NiSO4(H2O)7 (at 589 nm, morenosite, middle principal value) | measured | refractive index 1.49
PbSbO2Cl (Cmcm, at 671 nm, nadorite, Li light, Harstig mine sample, middle principal value) | measured | refractive index 2.34
Pt (film, at 400 nm, 44 nm thin film, from fit to measured reflection absorbances) | measured | refractive index 1.18
Rb2Fe(SO4)2(H2O)6 (at 589 nm, middle principal value) | measured | refractive index 1.4874
MnS (at 589 nm, cation coordination 4, mean if anisotropic) | measured | refractive index 2.43
ZnSiF6(H2O)6 (at 486 nm, along c) | measured | refractive index 1.3992
Al2.25Si0.75O4.875 (at 589 nm, mullite (3:2), least principal value) | measured | refractive index 1.642
Ca5(PO4)3F (P63/m, apatite, mean of principal indices) | measured | refractive index 1.638
(NH4)2SO4 (at 671 nm, middle principal value, 353 K) | measured | refractive index 1.5174
CaCO3 (Pnma, at 589 nm, aragonite, E parallel to c axis, least principal value) | measured | refractive index 1.53
Mg3B7O13Cl (Pca21, at 589 nm, boracite, orthorhombic, middle principal value) | measured | refractive index 1.667
SiO2 (α-cristobalite, single value) | measured | refractive index 1.484